YRuB₂ has no band gap: it is a metal. Ruthenium diselenide (RuSe₂) is a semiconductor whose band gap is 0.9 eV. The conduction band of ruthenium diarsenide (RuAs₂) lies 0.8 eV above its valence band. The band gap of ruthenium diantimonide (RuSb₂) is 0.3 eV.